Measured properties

| compound | unit cell, experimental |
|---|---|
| Sb (R-3m, rhombohedral, 298 K) | a = 4.31 Å, c = 11.27 Å |
| LaNi5 (P6/mmm, polycrystal, CaCu5 type, phase in as-prepared multiphase La4MgNi19 alloy) | a = 5.02 Å, c = 3.98 Å |
| TiB2 (hexagonal) | a = 3.03 Å, c = 3.22 Å |
| ZnGa2S4 (defect chalcopyrite structure uncertain, 298 K) | a = 5.27 Å, c = 10.44 Å |
| NbFe2 (hexagonal) | a = 4.83 Å, c = 7.88 Å |
| AlOOH (diaspore (α)) | a = 4.41 Å, b = 9.4 Å, c = 2.84 Å |
| Ca4Al8Si16O48(H2O)14 (leonhardite) | a = 14.75 Å, b = 13.08 Å, c = 7.57 Å |
| PdAl2Cl8 | a = 6.58 Å, b = 7.34 Å, c = 13.03 Å |
| BMo2 (I4/mcm, C16) | a = 5.55 Å, c = 4.74 Å |
| SmCo5H2.5 | a = 8.75 Å, b = 5.24 Å, c = 8.06 Å |
| Zn8P12N24Se2 (cubic) | a = 8.24 Å |
| PrBa2Cu2.7Co0.3O7 (ceramic, oxygen content 7-δ) | a = 3.92 Å, b = 3.92 Å, c = 11.73 Å |
| CsErSiS4 (orthorhombic) | a = 6.32 Å, b = 6.65 Å, c = 17.66 Å |
| NiO (298 K) | a = 4.17 Å |
| Co0.656Ga0.344 (Pm-3m, CsCl type) | a = 2.88 Å |
| Gd2Sn2O7 (Fd-3m, pyrochlore) | a = 10.46 Å |
| CuInSe2 (I-42d, chalcopyrite, 300 K) | a = 5.77 Å, c = 11.55 Å |
| CuTe (vulcanite) | a = 4.09 Å, b = 6.95 Å, c = 3.15 Å |
| Cu2O (Pn-3m, cuprite) | a = 4.26 Å |
| Na2Mn5FeAl(PO4)6 (bobfergusonite, monoclinic) | a = 12.8 Å |
| Gd2TeO6 (hexagonal) | a = 10.6 Å, c = 10.05 Å |
| Re0.70Os0.30 (P63/mmc, A3 (hcp)) | a = 2.75 Å, c = 4.41 Å |
| Cl (orthorhombic, 113 K) | a = 6.24 Å, b = 8.26 Å, c = 4.48 Å |
| Fe3Zn10 (Im-3m, D8_1) | a = 9.02 Å |